Measurements on GaS (hexagonal (lamellar)) yield a density of 3.86 g/cm³.

Measurements on RbAg4I5 (P4132) yield a density of 5.3 g/cm³.